compound, source, core-level binding energy [eV]
"RuO2 (3d5/2, for Ru)", measured, 280.9
"Ho (5s, exchange-split, for Ho)", measured, 49.3
"Ti4AlN3 (2p, for Ti)", measured, 454.7
"Ga (3s, for Ga)", measured, 160
"Sm (O2,3, for Sm)", measured, 22
"(Ta2O5)0.85(TiO2)0.15 (film, 2p1/2, for Ti)", measured, 464.3
"CrCl3 (2p3/2, for Cr)", measured, 577.6
"As (3d, average of unresolved doublet, for As)", measured, 41
"In2O3 (3d5/2, for In)", measured, 444.4
"Bi (4p1/2, for Bi)", measured, 805.2
"Ag (3p1/2, for Ag)", measured, 603.7
"AsI3 (2p3/2, for As)", measured, 1325.6
"Ag0.91Au0.09 (4f7/2, for Au)", measured, 83.8
"Ga2Te3 (2p1/2, for Ga)", measured, 1144.7
"Sc (2s, apparently relative to vacuum level, for Sc)", measured, 501.5
"Sm0.1Sr0.9TiO3 (powder, perovskite, 1s, lattice oxygen component, C 1s at 284.6 eV, oxygen-deficient, for O)", measured, 529.7
"ReO2 (4f7/2, for Re)", measured, 43.2
"SrO (O 1s, average of database entries, for O)", measured, 530.4
"NaI (3p3/2, relative to conduction band bottom, for I)", measured, 875.8
"Li2WO4 (3d5/2, for W)", measured, 1810.6
"TiO2 (Ti 2p3/2, under alkyl phosphate monolayer, aliphatic C 1s at 285.0 eV, for Ti)", measured, 458.6
"Pb (3d3/2, for Pb)", measured, 2586
"ZnSe (film, Se 3d5/2, relative to valence band maximum, for Se)", measured, 52.86
"Si2N2O (amorphous, film, 1s; ammonia-nitrided sol-gel silica film, composition approximate, for O)", measured, 532.1